Laboratory data

[experimental] La0.5Bi0.5Fe0.5Cr0.5O3 (perovskite, approximate, uncompensated weak ferromagnet, disordered Fe/Cr): Curie temperature = 450 K
[experimental] MnFe0.83Ni0.12P0.51Si0.45B0.04 (P-62m, polycrystal, Fe2P type, first-order transition, in 1 T field): Curie temperature = 265 K
[experimental] Cr3(Cr(CN)6)2 (dehydrated, ferrimagnet): Curie temperature = 219 K
[experimental] EuFe4Sb12 (Im-3, filled skutterudite): Curie temperature = 84 K
[experimental] La0.75Sr0.11Ca0.14MnO3 (ceramic, pulsed laser deposition target): Curie temperature = 280 K
[experimental] Co0.57Ga0.43 (quenched sample): Curie temperature = 81 K
[experimental] ErPd2Si (Pnma, Fe3C type): Curie temperature = 2.8 K
[experimental] La0.875Sr0.125MnO3 (approximate): Curie temperature = 180 K
[experimental] Co0.57Ga0.43 (quenched sample): Curie temperature = 80 K
[experimental] ZrFe2: Curie temperature = 628 K
[experimental] Co2VSn (Fm-3m, L2_1 Heusler): Curie temperature = 95 K
[experimental] Mn3Ga (I4/mmm, DO22): Curie temperature = 730 K
[experimental] Fe (powder): Curie temperature = 1050 K
[experimental] YFe10Mo2 (I4/mmm, ThMn12 type): Curie temperature = 360 K
[experimental] Gd0.40Er0.60NiAl: Curie temperature = 21 K
[experimental] Gd (second-order magnetocaloric transition): Curie temperature = 292 K